Experiment gives Si (Gyz and Gxz, (100) wafer axes, 298 K) a shear modulus of 79.6 GPa.
Experiments find that Nb4AlC3 (413 MAX phase, perpendicular to basal planes, along c) has a shear modulus of 153 GPa.
Experiments find that BaF2 (polycrystal, cubic, isotropic average from single-crystal data, 293 K) has a shear modulus of 25 GPa.
Experiments find that Ag (300 K) has a shear modulus of 31.3 GPa.
Experiment gives Pr (low reliability) a shear modulus of 13.5 GPa.
Experiments find that V (293 K) has a shear modulus of 52.8 GPa.
Experiments find that Cu (polycrystal) has a shear modulus of 42.3 GPa.
Experiment gives Mg (maximum over directions, along 44.5 deg from c) a shear modulus of 18 GPa.
Experiments find that Zn (torsion modulus, rod axis along given direction, along 41.8 deg from c) has a shear modulus of 27.26 GPa.
Experiment gives MgO (ceramic) a shear modulus of 110 GPa.
Experiment gives AlPO4 (berlinite, isotropic average, constant electric field, 298 K) a shear modulus of 33 GPa.
Experiments find that Al2O3 (ceramic) has a shear modulus of 149 GPa.
Experiments find that Al2O3 (ceramic, 99.5% alumina, >99% dense, unannealed baseline) has a shear modulus of 149.6 GPa.
Experiments find that Li has a shear modulus of 4.2 GPa.
Experiments find that Cu has a shear modulus of 45.1 GPa.
Experiments find that Ca3Al2(SiO4)3 (grossular garnet) has a shear modulus of 107 GPa.
Experiment gives Ti (α, hcp) a shear modulus of 40 GPa.
Experiment gives Pr (α) a shear modulus of 13.5 GPa.
Experiments find that Y has a shear modulus of 26.73 GPa.
Experiment gives SiO2 (amorphous, 298 K) a shear modulus of 29 GPa.
Experiments find that TiC (Fm-3m, B1, 300 K) has a shear modulus of 198 GPa.
Experiment gives Zr a shear modulus of 34.5 GPa.
Experiments find that Ni (approximate typical value) has a shear modulus of 78 GPa.
Experiments find that Yb (Fm-3m, fcc) has a shear modulus of 9.9 GPa.
Experiment gives Zr a shear modulus of 35 GPa.
Experiments find that Ru has a shear modulus of 172.7 GPa.
Experiments find that LiYF4 (I41/a) has a shear modulus of 32 GPa.
Experiments find that MgAl5.2O8.8 (Fd-3m, spinel) has a shear modulus of 115.3 GPa.
Experiment gives Ce a shear modulus of 13.5 GPa.
Experiments find that Tl has a shear modulus of 2.7 GPa.
Experiment gives GeO2 (amorphous, vitreous, 298 K) a shear modulus of 18.1 GPa.
Experiment gives RbCdF3 (Pm-3m, perovskite (cubic), Hill average from single-crystal constants, 298 K) a shear modulus of 25.7 GPa.